What is the energy gap of Bi2InNbO7? It is 2.7 eV.

With an energy gap of approximately 0.5 eV, Eu3In2P4 is a semiconductor.